Measured properties

formula	bulk modulus (measured) [GPa]
Si3N4 (ceramic, β, sintered with 2 wt% Al2O3 and 6 wt% Y2O3, over 99.5% dense)	225
SiC (ceramic, armour-grade tile, density 3.152 g/cm3)	214
SrF2 (polycrystal, cubic, polycrystal average from single-crystal data, 293 K)	70
MgO (isothermal, consensus of several studies, 300 K)	160.5
TaV2 (Fd-3m, C15, 298 K)	194
B6O	228
KCl0.618Br0.382 (adiabatic, 673 K)	13.96
Mg0.923Si0.923Al0.154O3 (perovskite, K' fixed at 4, helium medium)	224
NH3 (ice)	7.56
Mg2SiO4 (Pnma, forsterite, isothermal, 1200 K)	107
Mo3Al2C (P4132, polycrystal, β-Mn type, Birch equation of state fit, B0' = 2.3, 298 K)	221
MnO (manganosite, adiabatic, 298 K)	149
NiMn2O4	206
FeSiO3 (Pbca, ferrosilite (orthorhombic pyroxene), adiabatic, 298 K)	101
ZnSe (F-43m, zincblende)	60
FeSi2	243.5
Si3N4 (γ)	308
Na0.62WO3 (perovskite, linear P-V fit)	119
TiO2 (tetragonal, adiabatic)	215
Pr (isothermal, 298 K)	30.223
MgCO3 (R-3c, magnesite, K0' = 4)	111
Ru	321
Fe (polycrystal, adiabatic, polycrystalline average, 298 K)	170
NaCl (Fm-3m, rock salt, isothermal, from single-crystal elastic constants, 300 K)	23.42
B4C (ceramic, 298 K)	234.9
RbBr (from single-crystal elastic constants, 260 K)	14.1
ZnS (polycrystal, cubic, 293 K)	78
W (bcc)	311
BeO (P63mc, wurtzite, K' fixed at 4)	212
BP	172
CoO (Fm-3m, rock salt, isothermal, Hill average, 300 K)	179.27
Fe (293 K)	170